Q: What exciton binding energy has been measured for ZrS3 (ZrSe3 type, direct exciton, E perpendicular to b)?
A: 0.12 eV.

Task: give the experimental result for KI (10 K).
Answer: exciton binding energy 0.36 eV

Q: What exciton binding energy has been measured for CdSe (P63mc, wurtzite, A exciton, low temperature)?
A: 0.016 eV.

Task: give the experimental result for ZnSe (low temperature, from spacing of ground and first excited exciton peaks, hydrogenic formula).
Answer: exciton binding energy 0.02 eV

Task: give the experimental result for KCl (Frenkel exciton, gap minus lowest exciton energy).
Answer: exciton binding energy 0.9 eV

Q: What exciton binding energy has been measured for CdSe?
A: 0.015 eV.

Task: give the experimental result for WSe2 (monolayer).
Answer: exciton binding energy 0.37 eV

Q: What exciton binding energy has been measured for RbI (10 K)?
A: 0.58 eV.

Task: give the experimental result for ZnSe (F-43m, zinc blende, A exciton).
Answer: exciton binding energy 0.019 eV

Q: What exciton binding energy has been measured for Kr (fcc, Wannier series Rydberg, fitted for n >= 2)?
A: 1.5 eV.

Q: What exciton binding energy has been measured for WSe2 (monolayer, 2H, exfoliated on SiO2)?
A: 0.5 eV.